CuBiS2
Band gap: 1.65 eV

CuAlTe2
Band gap: 2.06 eV